Reported measurements

- Co2C (Co2N type, orthorhombic): unit cell (measured) c = 4.371 Å